Reported measurements

Experiment gives Ca (α, 273 to 293 K) a linear thermal expansion coefficient of 22 10⁻⁶/K.